Measured properties

[lab-measured] P4N4F8 (cyclic tetramer, for P-F): bond length = 1.51 Å
[lab-measured] KCrF3 (shortest bond of Jahn-Teller distorted octahedron, for Cr-F): bond length = 1.95 Å
[lab-measured] PbO2 (β, rutile, for Pb-O): bond length = 2.16 Å
[lab-measured] Cu (Fm-3m, fcc, stated as at the melting point, for Cu-Cu): bond length = 2.56 Å
[lab-measured] Cs6Mo24S26 (R-3, within Mo(2) triangle, for Mo-Mo): bond length = 2.67 Å
[lab-measured] PbTiO3 (cubic perovskite, high-temperature form above 490 C, for Ti-O): bond length = 1.98 Å
[lab-measured] Mg1.75SiH0.5O4 (hydrous wadsleyite, average over Mg1 octahedron, for Mg-O, 298 K): bond length = 2.081 Å
[lab-measured] I (Cmce, A14 type, for I-I): bond length = 2.7 Å